Experimental results

NaFeO2 (alpha, for Fe) by measurement -> isomer shift 0.41 mm/s
AuCN (relative to 197Au in Pt source at 4.2 K, for Au, 4.2 K) by measurement -> isomer shift 2.35 mm/s